When Th (Fm-3m, fcc (α-Th), 293 K) is measured, the thermal conductivity is 49.54 W/(m K). When Fe (300 K) is measured, the thermal conductivity is 80.1 W/(m K).